Measured properties

Experiment gives KH2PO4 (I-42d) a unit cell of a = 7.44 Å, c = 6.97 Å.

Experiment gives Cs3Tb2Br9 (R-3c, powder, Cs3Tl2Cl9 type) a unit cell of a = 13.67 Å, c = 19.38 Å.

Experiments find that V4O7 (triclinic, Andersson-Jahnberg cell, 298 K) has a unit cell of a = 5.51 Å, b = 7.01 Å, c = 12.26 Å.

Experiment gives CaMg(CO3)2 (dolomite) a unit cell of a = 4.8 Å, c = 15.98 Å.

Experiments find that MgNb2O6 (columbite) has a unit cell of a = 14.19 Å, b = 5.7 Å, c = 5.03 Å.

Experiments find that SiC (174R) has a unit cell of a = 3.08 Å.

Experiments find that PdSe (P42/m, tetragonal) has a unit cell of a = 6.72 Å, c = 6.9 Å.

Experiments find that TmNi4Au (F-43m, MgSnCu4 type) has a unit cell of a = 6.98 Å.

Experiments find that Ca10(SiO4)3(SO4)3F0.8Cl1.2 (powder, hexagonal) has a unit cell of a = 9.58 Å, c = 6.89 Å.

Experiment gives TbCo12B6 (R-3m, SrNi12B6 type, 298 K) a unit cell of a = 9.45 Å.

Experiment gives Fe4N (perovskite type) a unit cell of a = 3.79 Å.

Experiments find that SnTe has a unit cell of a = 6.33 Å.

Experiments find that Cu2AgPbBiS4 (ángelaite) has a unit cell of a = 12.73 Å, b = 4.03 Å, c = 14.63 Å.

Experiments find that (NH4)4(UO2)(CO3)3 has a unit cell of a = 10.68 Å, b = 9.37 Å, c = 12.85 Å.

Experiments find that CuTl(PO3)3 has a unit cell of a = 13.13 Å, b = 11.62 Å, c = 5.16 Å.

Experiment gives SnO2 a unit cell of a = 4.74 Å.

Experiments find that Ni2TiSn (Fm-3m, L2_1) has a unit cell of a = 6.09 Å.

Experiments find that LaCrO3 (orthorhombic perovskite, orthorhombic cell) has a unit cell of a = 5.49 Å, b = 7.75 Å, c = 5.51 Å.

Experiments find that Hg3Se2HfCl6 (monoclinic) has a unit cell of a = 13.1 Å, b = 7.5 Å, c = 6.63 Å.

Experiment gives Fe3C (cementite (D0_11)) a unit cell of a = 4.52 Å, b = 5.09 Å, c = 6.75 Å.

Experiments find that CuCl2(H2O)2 (eriochalcite) has a unit cell of a = 7.41 Å, b = 8.09 Å, c = 3.75 Å.

Experiments find that GdFe10.5Mo1.5 (I4/mmm, ThMn12 type) has a unit cell of a = 8.56 Å, c = 4.79 Å.

Experiment gives AgHg (P63/mmc, hcp) a unit cell of a = 2.98 Å.

Experiment gives LaAl3(PO4)2(OH)6 (R-3m, florencite-(La)) a unit cell of a = 6.99 Å, c = 16.25 Å.